Reported measurements

| composition | formation enthalpy [kcal/mol], experimental |
|---|---|
| CsNO3 (298 K) | -121 |
| (NH4)2PtCl4 (298 K) | -195 |
| K4W(OH)4(CN)4(H2O)4 | -707 |
| NaH (298 K) | -14 |